Laboratory data

MgAl2O4 (at 589 nm, spinel) was studied experimentally, and its refractive index equals 1.718.